[lab-measured] DyI2 (R-3m, CdCl2 type): melting point = 659 °C
[lab-measured] CsMnCl3: melting point = 616 °C
[lab-measured] Ga2PbGeSe6 (congruent): melting point = 687 °C
[lab-measured] RbSnCl3: melting point = 228 °C